SrSnO3
Energy gap: 4.16 eV

Li3CuO3
Energy gap: 0.88 eV

NaBrO3
Energy gap: 4.85 eV

VO2
Energy gap: 0.65 eV